Table 4. Energy gap of some solids
Material	$E_g$ (eV)
ditellurium iodide (Te2I)	0.69
germanium(II) telluride	0.7